Values from experiment

LiCoO2 (powder, layered, hexagonal cell) was studied experimentally, and its unit cell equals a = 2.815 Å, c = 14.049 Å. LaS (Fm-3m, NaCl type) was studied experimentally, and its unit cell equals a = 5.854 Å. As measured, Na3Mg4AlSi8O22(OH)2 (eckermannite, synthetic) is found to have a unit cell of a = 9.762 Å, b = 17.892 Å, c = 5.284 Å. As measured, BaNd2S4 (I-43d, Th3P4 type, high-temperature phase) is found to have a unit cell of a = 8.793 Å. As measured, EuSe (Fm-3m, NaCl type) is found to have a unit cell of a = 6.197 Å. As measured, Ta2Ni3Se5 (298 K) is found to have a unit cell of a = 12.711 Å, b = 3.508 Å, c = 17.252 Å. As measured, Ag2Pb5Sb6S15 (owyheeite) is found to have a unit cell of a = 22.82 Å, b = 27.2 Å, c = 8.19 Å. As measured, RuGa2 (alternative axis setting) is found to have a unit cell of a = 8.184 Å, b = 4.79 Å, c = 8.696 Å.